Reported measurements

According to lab measurements, FeAl2O4 (at 589 nm, hercynite, approximate value) has a refractive index of 1.8. In the laboratory, (UO3)6(SO3)(H2O)16 (at 589 nm, uranopilite, least principal value) shows a refractive index of 1.621.